Measured properties

[experimental] Nb3Sn (600 K): linear thermal expansion coefficient = 8.6 10⁻⁶/K
[experimental] Mg2Al4Si5O18 (ceramic, cordierite, typical sintered body): linear thermal expansion coefficient = 2.4 10⁻⁶/K
[experimental] Ca0.015Mg0.305Fe0.68SiO3 (ferrohypersthene, along b, 293 to 1123 K): linear thermal expansion coefficient = 14 10⁻⁶/K
[experimental] ThO2 (273 to 1400 K): linear thermal expansion coefficient = 9.5 10⁻⁶/K
[experimental] Al2O3 (γ, approximate typical value, washcoat material): linear thermal expansion coefficient = 8 10⁻⁶/K
[experimental] Sb (800 K): linear thermal expansion coefficient = 12 10⁻⁶/K
[experimental] Cs8Zn4Sn42 (powder, clathrate type I, 120 to 300 K): linear thermal expansion coefficient = 11 10⁻⁶/K
[experimental] CsLa2Ti2NbO10 (P4/mmm, powder, Dion-Jacobson layered perovskite, tetragonal, along c, 313 to 1073 K): linear thermal expansion coefficient = 12 10⁻⁶/K
[experimental] Zr0.924Y0.076O1.962 (6-8 wt% Y2O3 stabilised, formula for 7 wt%, approximate): linear thermal expansion coefficient = 11 10⁻⁶/K
[experimental] Be (P63/mmc, hcp, transverse direction, 573 K): linear thermal expansion coefficient = 18 10⁻⁶/K
[experimental] KNaCaTh(Si8O20) (tetragonal, along c, 873 K): linear thermal expansion coefficient = 9.8 10⁻⁶/K
[experimental] Ca0.8Mg1.2Si2O6 (clinopyroxene, along b, 143 to 973 K): linear thermal expansion coefficient = 14 10⁻⁶/K
[experimental] SiC (β, 800 K): linear thermal expansion coefficient = 4.5 10⁻⁶/K
[experimental] Y2O3: linear thermal expansion coefficient = 7.4 10⁻⁶/K
[experimental] AlFe (900 K): linear thermal expansion coefficient = 21 10⁻⁶/K
[experimental] GaAs (50 to 873 K): linear thermal expansion coefficient = 5.8 10⁻⁶/K
[experimental] As (in the basal plane, 279 K): linear thermal expansion coefficient = 3 10⁻⁶/K
[experimental] Cu (294 to 811 K): linear thermal expansion coefficient = 19 10⁻⁶/K
[experimental] RbCl (Fm-3m, NaCl structure, 600 K): linear thermal expansion coefficient = 46 10⁻⁶/K
[experimental] Y (in the basal plane, 293 K): linear thermal expansion coefficient = 5 10⁻⁶/K
[experimental] CaF2 (fluorspar, 273 to 373 K): linear thermal expansion coefficient = 19 10⁻⁶/K
[experimental] Ca(OH)2 (portlandite, along c, 298 K): linear thermal expansion coefficient = 33 10⁻⁶/K
[experimental] Mo (100 K): linear thermal expansion coefficient = 2.7 10⁻⁶/K
[experimental] SiO2 (amorphous, quartz glass, quartz glass, >95% SiO2, 293 to 573 K): linear thermal expansion coefficient = 0.63 10⁻⁶/K
[experimental] BeO (2273 K): linear thermal expansion coefficient = 15 10⁻⁶/K
[experimental] C (Fd-3m, diamond, CVD diamond, 1273 K): linear thermal expansion coefficient = 4.5 10⁻⁶/K
[experimental] HfO2 (monoclinic, along c, 301 to 1176 K): linear thermal expansion coefficient = 12 10⁻⁶/K
[experimental] SiO2 (quartz, quartz sand): linear thermal expansion coefficient = 14 10⁻⁶/K
[experimental] CaCO3 (aragonite, along principal axis 1 of 3): linear thermal expansion coefficient = 10 10⁻⁶/K
[experimental] TiN (film): linear thermal expansion coefficient = 9.2 10⁻⁶/K
[experimental] WC: linear thermal expansion coefficient = 3.9 10⁻⁶/K
[experimental] Si3N4 (ceramic, 97% dense, 293 to 1273 K): linear thermal expansion coefficient = 3 10⁻⁶/K